Laboratory data

Researchers measured PrOF (CaF2 type, for Pr-(O,F)) and found that its bond length is 2.444 Å.
Researchers measured Te (hexagonal, for Te-Te) and found that its bond length is 2.82 Å.
When Ce (hexagonal, for Ce-Ce) is measured, the bond length is 3.62 Å.
When Mn2P2O7 (mean over PO4 tetrahedron, linear P-O-P refinement, for P-O) is measured, the bond length is 1.531 Å.